Values from experiment

NpCu2Si2 (I4/mmm, ThCr2Si2 type) | lab-measured | unit cell a = 3.922 Å
NiS (R3m, powder, millerite, 298 K) | lab-measured | unit cell a = 9.62 Å, c = 3.149 Å